Reported measurements

| formula | unit cell, lab-measured |
|---|---|
| NaNO3 (nitratite) | a = 5.07 Å, c = 16.829 Å |